SrCeF6 (LaF3 type, prepared from aqueous solution) by measurement -> unit cell a = 7.065 Å, c = 7.242 Å
CsMg2Al5Si4O18 (powder, cordierite, 298 K) by measurement -> unit cell a = 9.804 Å, c = 9.457 Å